Reported measurements

composition & method & linear thermal expansion coefficient [10⁻⁶/K] \\
\hline
UAl3 (273 to 773 K) & experiment & 15.214 \\
Ti (polycrystal, commercially pure, ASTM grade 3, 198 to 293 K) & experiment & 7.9 \\
Al2O3 (ceramic, 99.7% purity, 313 to 1073 K) & experiment & 8 \\
Ni75Al18Ti7 (293 to 1273 K) & experiment & 13 \\
Fe3O4 (293 to 573 K) & experiment & 9.3 \\
GaSb (F-43m, zincblende, 300 K) & experiment & 6.9 \\
SiC (reinforcement material) & experiment & 4 \\
Mg (293 to 573 K) & experiment & 26.4 \\
Si (298 K) & experiment & 2.6 \\
MgO (300 K) & experiment & 10.42 \\
WSi2 & experiment & 6.2 \\
NaCrSi2O6 (ureyite, along c, 297 to 873 K) & experiment & 3.9 \\